EuOs4Sb12 (filled skutterudite, printed per Eu) | measured | saturation moment per atom 0.35 μB
YCo5 (amorphous, film, 4.2 K) | measured | saturation moment per atom 1.2 μB
Co2ZrAl (5 K) | measured | saturation moment per atom 0.18 μB
EuO (fcc) | measured | saturation moment per atom 3.5 μB